{"formula": "ZnO (P63mc, film, 2e+16 carriers per cm³, wurtzite, pulsed laser deposition on sapphire, Hall, 298 K)", "source": "experimental", "electron mobility [cm²/(V s)]": 155}
{"formula": "GaP (77 K)", "source": "experimental", "electron mobility [cm²/(V s)]": 3000}
{"formula": "InP (6e+13 carriers per cm³, 77 K)", "source": "experimental", "electron mobility [cm²/(V s)]": 130000}
{"formula": "InP (300 K)", "source": "experimental", "electron mobility [cm²/(V s)]": 4500}
{"formula": "Ga0.51In0.49P (doped n-type, majority carriers, 298 K)", "source": "experimental", "electron mobility [cm²/(V s)]": 1000}
{"formula": "Si (low doping, low electric field, 300 K)", "source": "experimental", "electron mobility [cm²/(V s)]": 1500}
{"formula": "MoSe2 (n-type, 298 K)", "source": "experimental", "electron mobility [cm²/(V s)]": 15}
{"formula": "Si (film, 1e+16 carriers per cm³, n-type, 0.5 um (100) film on (100) spinel, Hall)", "source": "experimental", "electron mobility [cm²/(V s)]": 140}
{"formula": "CdSe (298 K)", "source": "experimental", "electron mobility [cm²/(V s)]": 720}
{"formula": "ZnTe (F-43m, zincblende, typical moderately doped material, 300 K)", "source": "experimental", "electron mobility [cm²/(V s)]": 340}
{"formula": "Al0.25Ga0.25In0.5P (1e+18 carriers per cm³, n-type, Se-doped, 300 K)", "source": "experimental", "electron mobility [cm²/(V s)]": 600}
{"formula": "Cu (film, 1.2e+23 carriers per cm³, fcc, Hall, 298 K)", "source": "experimental", "electron mobility [cm²/(V s)]": 22.1}
{"formula": "ZnO (electron concentration above 1e21 cm-3)", "source": "experimental", "electron mobility [cm²/(V s)]": 20}
{"formula": "Bi2S3 (polycrystal, 4.5e+17 carriers per cm³, n-type, textured, perpendicular to pressing direction, Hall, 298 K)", "source": "experimental", "electron mobility [cm²/(V s)]": 38}
{"formula": "Pt (Hall, 298 K)", "source": "experimental", "electron mobility [cm²/(V s)]": 2.13}
{"formula": "Si (doping 1e16 cm-3, 298 K)", "source": "experimental", "electron mobility [cm²/(V s)]": 1100}
{"formula": "V2O5 (n-type, lightly Li-doped, 298 K)", "source": "experimental", "electron mobility [cm²/(V s)]": 0.03}
{"formula": "GaAs (F-43m, 2e+15 carriers per cm³, zincblende, n-type, low-resistivity, 300 K)", "source": "experimental", "electron mobility [cm²/(V s)]": 8000}
{"formula": "Si (Fd-3m, diamond, high purity, Hall, 300 K)", "source": "experimental", "electron mobility [cm²/(V s)]": 1900}
{"formula": "GaAs (film, 1e+15 carriers per cm³, undoped LPE layer, 28.5 um thick, Hall, 300 K)", "source": "experimental", "electron mobility [cm²/(V s)]": 8300}
{"formula": "HgS (cinnabar, natural crystal, maximum value, in the basal plane, 77 K)", "source": "experimental", "electron mobility [cm²/(V s)]": 49}
{"formula": "ZrC (Hall, 298 K)", "source": "experimental", "electron mobility [cm²/(V s)]": 28.6}
{"formula": "InP (film, 3.6e+15 carriers per cm³, undoped, 3 um GSMBE layer, Hall, 77 K)", "source": "experimental", "electron mobility [cm²/(V s)]": 31500}
{"formula": "Ge (n-type, Bi-doped, net impurity 7.5e14 cm-3, Hall, 4.8 K)", "source": "experimental", "electron mobility [cm²/(V s)]": 500000}